Reported measurements

According to lab measurements, (Ta2O5)0.85(TiO2)0.15 (amorphous, film, sputtered at 303 K substrate temperature, optical transmittance) has an optical gap of 4.5 eV.
In the laboratory, ZrS3 (monoclinic, optical absorption) shows an optical gap of 2.2 eV.
In the laboratory, Mg0.36Zn0.64O (film) shows an optical gap of 4.2 eV.
According to lab measurements, V2O5 (direct forbidden transition fit, E parallel to c, polarized optical absorption, along c) has an optical gap of 2.3 eV.
In the laboratory, K6Sb12O18(SbSe3)2 (cetineite, optical absorption threshold, 298 K) shows an optical gap of 2.0 eV.
In the laboratory, La4FeSb2S10 shows an optical gap of 1.0 eV.
In the laboratory, Cd0.7Mn0.3Te (low-energy cut-off of photoconductivity, p-type, photoconductivity, 298 K) shows an optical gap of 1.9 eV.
According to lab measurements, MoSe2 (bulk, indirect, 298 K) has an optical gap of 1.1 eV.
In the laboratory, As2Se3 (amorphous, Tauc extrapolation, quadratic law, optical absorption, 298 K) shows an optical gap of 1.8 eV.
In the laboratory, LaMg0.3333Ta0.6667O2N (powder, perovskite, diffuse reflectance) shows an optical gap of 2.1 eV.
In the laboratory, SnO2 (film, photochemically deposited at room temperature) shows an optical gap of 3.2 eV.
According to lab measurements, Si (amorphous) has an optical gap of 1.7 eV.
In the laboratory, SrLiAl3N4 (UCr4C4-type) shows an optical gap of 4.7 eV.
In the laboratory, CdS (film, direct, air annealed, chemical bath pH 10.2, optical transmission) shows an optical gap of 2.3 eV.
According to lab measurements, WO3 (film, anodised nanoporous layer, UV-vis absorption edge) has an optical gap of 2.9 eV.
According to lab measurements, V2O5 (powder, precipitated photocatalyst, surface defects) has an optical gap of 2.3 eV.